Values from experiment

Experiment gives CdS a band gap of 2.58 eV. Experiments find that Mn1.34Sn6.66Bi8Se20 (monoclinic, approximate) has a band gap of 0.29 eV. Experiments find that Mg3P2 (approximate value) has a band gap of 1.6 eV. Experiments find that K2CsSb (film, p-type) has a band gap of 1.0 eV. Experiments find that CoPS (pyrite-type derivative, 298 K) has a band gap of 0.4 eV. Experiment gives Hg5In2Te8 (zincblende superlattice, 298 K) a band gap of 0.7 eV. Experiments find that BaO has a band gap of 4.2 eV. Experiment gives BiOI a band gap of 1.86 eV. Experiment gives CdTe (F-43m, zincblende, low temperature) a band gap of 1.61 eV. Experiments find that As2S3 (direct, 300 K) has a band gap of 2.68 eV. Experiments find that SnTe (cubic) has a band gap of 0.2 eV. Experiment gives GaAs0.6P0.4 a band gap of 1.92 eV. Experiments find that WO3 (distorted ReO3 type) has a band gap of 2.4 eV. Experiment gives FeAsSe (P21/c, ceramic, arsenopyrite type, thermal gap, from data at 600-900 K, resistivity versus temperature) a band gap of 0.6 eV. Experiment gives ZnS (one of several polytypes) a band gap of 3.54 eV. Experiment gives CuInSnSe4 (tetragonal) a band gap of 0.71 eV. Experiment gives In0.52Al0.48As (film, lattice-matched to InP, includes calculated 6 meV exciton binding correction, photoluminescence and photoreflectance, 5 K) a band gap of 1.54 eV. Experiments find that GaAs (F-43m, zincblende, direct, extrapolated from exciton series, exciton absorption spectrum, 1.2 K) has a band gap of 1.52 eV. Experiment gives Na2KSb a band gap of 1.0 eV. Experiment gives KF (Fm-3m, rocksalt, direct, Γ15(3/2)-Γ1 interband threshold, optical absorption, 80 K) a band gap of 10.9 eV. Experiments find that BiOBr (P4/nmm, matlockite (PbFCl type), indirect) has a band gap of 2.92 eV. Experiments find that InAs0.16P0.84 (polycrystal, direct, n-type, electroreflectance, 300 K) has a band gap of 1.15 eV. Experiments find that BaS (Fm-3m, NaCl structure, indirect, X-Gamma, 2 K) has a band gap of 3.81 eV. Experiments find that Cu2ZnSnSe4 (I-4, kesterite) has a band gap of 0.95 eV. Experiments find that CdCr2Se4 (Fd-3m, spinel) has a band gap of 1.32 eV. Experiment gives ZnSb (298 K) a band gap of 0.5 eV. Experiment gives In2O3 (bixbyite, direct, dipole-forbidden) a band gap of 2.9 eV. Experiment gives AlN (300 K) a band gap of 6.0 eV. Experiment gives InAs0.37Sb0.63 (direct, interband magnetooptics, 298 K) a band gap of 0.08 eV. Experiments find that GaSb (cubic, 298 K) has a band gap of 0.67 eV. Experiments find that CuGaSe2 (I-42d, chalcopyrite) has a band gap of 1.65 eV. Experiment gives GaSb (F-43m, zincblende, low temperature) a band gap of 0.81 eV.